Laboratory data

Experiments find that NaBrO3 (P213, NaClO3 structure, 298 K) has a static permittivity of 5.96.
Experiment gives Al2O3 (at 100 MHz) a static permittivity of 8.8.
Experiments find that SrSO4 (celestine, at about 100 MHz, along a) has a static permittivity of 7.7.
Experiments find that ZnS (film, evaporated film about 1 um thick, at 1 kHz) has a static permittivity of 8.5.
Experiment gives SiO2 (amorphous, fused quartz) a static permittivity of 3.7.
Experiments find that C (Fd-3m, diamond, at 100 MHz) has a static permittivity of 5.68.
Experiments find that LiBr (at 1 kHz, 293 K) has a static permittivity of 13.2.
Experiments find that NdAlO3 (ceramic, at microwave frequency) has a static permittivity of 22.3.